Measured properties

composition	linear thermal expansion coefficient (measured) [10⁻⁶/K]
Mg (P63/mmc, hcp, along c, 90 to 193 K)	20.3